Laboratory data

When SiC (hexagonal) is measured, the linear thermal expansion coefficient is 4.2 10⁻⁶/K.
When GaAs (300 to 600 K) is measured, the linear thermal expansion coefficient is 6.2 10⁻⁶/K.
Researchers measured Hf2InC (211 MAX phase, along c) and found that its linear thermal expansion coefficient is 7.6 10⁻⁶/K.
Researchers measured MgO (Fm-3m, periclase, 293 to 1273 K) and found that its linear thermal expansion coefficient is 13.5 10⁻⁶/K.
Researchers measured Y2O3 (273 to 300 K) and found that its linear thermal expansion coefficient is 6.5 10⁻⁶/K.
When SnO2 (P42/mnm, rutile, single value for anisotropic crystal) is measured, the linear thermal expansion coefficient is 3.4 10⁻⁶/K.
Researchers measured TaC0.99 and found that its linear thermal expansion coefficient is 6.3 10⁻⁶/K.
When Pt0.9Ir0.1 (273.15 to 973.15 K) is measured, the linear thermal expansion coefficient is 9.76 10⁻⁶/K.
When Al (grade labelled 28, 293 to 373 K) is measured, the linear thermal expansion coefficient is 23.8 10⁻⁶/K.
Researchers measured Si (293 to 473 K) and found that its linear thermal expansion coefficient is 2.7 10⁻⁶/K.
Researchers measured LiTaO3 (along a, 300 K) and found that its linear thermal expansion coefficient is 12 10⁻⁶/K.
Researchers measured FeTe2 (along a, 300 K) and found that its linear thermal expansion coefficient is 21 10⁻⁶/K.
When LaMnO3 (perovskite, 293 to 1273 K) is measured, the linear thermal expansion coefficient is 11.2 10⁻⁶/K.
When Au (Fm-3m, A1, 273 to 373 K) is measured, the linear thermal expansion coefficient is 14.24 10⁻⁶/K.
Researchers measured Ge (Fd-3m, diamond, 100 K) and found that its linear thermal expansion coefficient is 2.2 10⁻⁶/K.
Researchers measured Ni (commercial-purity wrought nickel, 298 to 373 K) and found that its linear thermal expansion coefficient is 13.3 10⁻⁶/K.
Researchers measured Zn (P63/mmc, hcp, maximum over crystal directions) and found that its linear thermal expansion coefficient is 61.8 10⁻⁶/K.
When Ge (cubic, 300 K) is measured, the linear thermal expansion coefficient is 5.5 10⁻⁶/K.
Researchers measured Mg (slope at 0 C from quadratic length fit, 273 K) and found that its linear thermal expansion coefficient is 24.8 10⁻⁶/K.
Researchers measured AgGaS2 (I-42d, powder, chalcopyrite, average over axes, 667 K) and found that its linear thermal expansion coefficient is 3.59 10⁻⁶/K.
When Al2TiO5 (polycrystal, 293 K) is measured, the linear thermal expansion coefficient is 8.1 10⁻⁶/K.
Researchers measured Al and found that its linear thermal expansion coefficient is 23.21 10⁻⁶/K.
When WC is measured, the linear thermal expansion coefficient is 5.09 10⁻⁶/K.
When Al (near room temperature, 298 K) is measured, the linear thermal expansion coefficient is 25 10⁻⁶/K.